compound, source, Curie temperature [K]
"Ni2Mn1.28Co0.12In0.6 (polycrystal, austenite, austenite phase, transforms to martensite on cooling)", measured, 333
Er0.95Dy0.05 (transition to conical ferromagnetic structure), measured, 24